Measured properties

compound & method & static permittivity \\
\hline
Al2O3 (ceramic, 99% pure, at 25 GHz, 773 K) & experiment & 9.85 \\
K0.475Bi0.475Sr0.015La0.035Ti0.95Mn0.05O3 (103 K) & experiment & 170 \\
Ba3MgTa2O9 (ceramic, perovskite, microwave frequency) & experiment & 25 \\
SiO2 (amorphous, fused quartz, 30 MHz to 2.5 GHz, 298 K) & experiment & 3.78 \\
FePb4Sb6S14 (jamesonite, at 24 GHz, 295 K) & experiment & 50 \\
(Bi1.5Zn0.5)(Zn0.5Nb1.5)O7 (Fd-3m, film, cubic pyrochlore, sol-gel film fired at 700 °C) & experiment & 130 \\
BaMnF4 (at 100 MHz, along b, 298 K) & experiment & 15 \\
Ge (undoped, 300 K) & experiment & 16 \\
CaCO3 (at 10 kHz, along c, 290 to 295 K) & experiment & 8 \\
KCl (293 K) & experiment & 4.94 \\
Pb0.93La0.1Ti0.975O3 (film, at 1 kHz, sol-gel, random orientation) & experiment & 220 \\
Na0.88Bi0.12Nb0.88Zn0.06Zr0.06O3 (ceramic) & experiment & 1000 \\
ZrSiO4 (zircon, average value) & experiment & 12.7 \\
GaSe (in the basal plane) & experiment & 9.8 \\
LiTaO3 (trigonal (3m), high-frequency operation, along c) & experiment & 43 \\
PbNb2O6 (ceramic, orthorhombic tungsten bronze, approximate) & experiment & 220 \\
Na0.5K0.5NbO3 (ceramic, poled, along poling axis, clamped (constant strain), low signal, 298 K) & experiment & 306 \\
CdSe (wurtzite, clamped, in the basal plane) & experiment & 9.33 \\
AlAs (F-43m, film, zincblende, polycrystalline film, 300 K) & experiment & 10.9 \\
CaLa8Ti9O31 (ceramic, microwave, at 3.65 GHz) & experiment & 54.9 \\
LiGaO2 (constant stress (free), along a, 298 K) & experiment & 7 \\
BN (P63/mmc, hexagonal, in the basal plane, 300 K) & experiment & 6.9 \\
AgBr (Fm-3m, rock-salt, at 1 MHz) & experiment & 13.1 \\
TiO2 (P42/mnm, rutile, microwave substrate) & experiment & 85 \\